Reported measurements

[experimental] H2O (ice, 273 K): thermal conductivity = 2.2 W/(m K)
[experimental] Ni (373 K): thermal conductivity = 83 W/(m K)
[experimental] Fe (solid): thermal conductivity = 78 W/(m K)
[experimental] Be (973 K): thermal conductivity = 93 W/(m K)
[experimental] Y (hexagonal, 293 K): thermal conductivity = 15 W/(m K)
[experimental] In1.81Sn0.19O3 (film, bixbyite, 200 nm polycrystalline film, through thickness, sputtered in 0.5% O2, composition from target): thermal conductivity = 6 W/(m K)
[experimental] ZrBe13 (1643 K): thermal conductivity = 36 W/(m K)
[experimental] Zn: thermal conductivity = 118 W/(m K)
[experimental] Al (373 K): thermal conductivity = 230 W/(m K)
[experimental] Sb (373 K): thermal conductivity = 22 W/(m K)
[experimental] Al (533.2 K): thermal conductivity = 225 W/(m K)
[experimental] P (white phosphorus, 300 K): thermal conductivity = 0.23 W/(m K)
[experimental] BAs (F-43m, zincblende, isotopically pure 10B, highest of many spots, 298 K): thermal conductivity = 1260 W/(m K)
[experimental] LaFe11.44Si1.56H1.0 (bulk, not porous, 300 K): thermal conductivity = 9.1 W/(m K)
[experimental] Pb (commercially pure, 373 K): thermal conductivity = 34 W/(m K)
[experimental] Pt (Fm-3m, fcc, 298 K): thermal conductivity = 70 W/(m K)
[experimental] Rh (1200 K): thermal conductivity = 115 W/(m K)
[experimental] Cu0.7Zn0.3 (199.8 K): thermal conductivity = 94 W/(m K)
[experimental] Cu17.6Fe17.6S32 (I-43m, talnakhite, lattice part, 625 K): thermal conductivity = 0.6 W/(m K)
[experimental] Al2O3 (ceramic, dense alumina, approximate): thermal conductivity = 26 W/(m K)
[experimental] Sb (hexagonal, 300 K): thermal conductivity = 24 W/(m K)
[experimental] Au (fcc): thermal conductivity = 318 W/(m K)
[experimental] HfN (Fm-3m, NaCl type): thermal conductivity = 19 W/(m K)
[experimental] Ge30.1P15.9Te7.4 (Pm-3n, type-I clathrate, 300 K): thermal conductivity = 0.9 W/(m K)
[experimental] Al2O3 (ceramic, 99.5% alumina): thermal conductivity = 32 W/(m K)
[experimental] Cu0.581Ni0.419 (373 K): thermal conductivity = 27 W/(m K)
[experimental] C (P63/mmc, graphite, along c, 300 K): thermal conductivity = 5.7 W/(m K)
[experimental] In6Sb5Te (8e+18 carriers per cm³, lattice part): thermal conductivity = 3.1 W/(m K)
[experimental] ZnSb (300 K): thermal conductivity = 5 W/(m K)
[experimental] NiO (ceramic, 11.5% porosity, 300 K): thermal conductivity = 20 W/(m K)
[experimental] Mg (298 K): thermal conductivity = 160 W/(m K)
[experimental] MgAl2O4 (Fd-3m, spinel, 673 K): thermal conductivity = 10 W/(m K)